As measured, NiCl2(H2O)2 (C2/m, X-ray density) is found to have a density of 2.621 g/cm³.
As measured, Mn4AsSi3O12(OH) (tiragolloite) is found to have a density of 3.84 g/cm³.
As measured, Mg0.77Fe0.23Al2(PO4)2(OH)2 (lazulite, natural mineral, Mg:Fe from its analysis) is found to have a density of 3.16 g/cm³.
ZnO (powder, white pigment, printed as relative density) was studied experimentally, and its density equals 5.6 g/cm³.
AlO(OH) (diaspore, 298 K) was studied experimentally, and its density equals 3.44 g/cm³.
CaF2 (fluorite) was studied experimentally, and its density equals 3.2 g/cm³.
S (native sulphur) was studied experimentally, and its density equals 2.07 g/cm³.
As measured, P2O4 (rhombohedral, 293 K) is found to have a density of 2.539 g/cm³.
CaHAsO4(H2O)2 (C2, pharmacolite) was studied experimentally, and its density equals 2.6 g/cm³.
As measured, CuSc3Sn3Se11 (cubic, calculated from X-ray cell) is found to have a density of 5.3461 g/cm³.
K4GeP4S12 (monoclinic, calculated from X-ray cell) was studied experimentally, and its density equals 2.251 g/cm³.
As measured, Co3V2O8 (Cmce, orthorhombic stable form, X-ray density) is found to have a density of 4.69 g/cm³.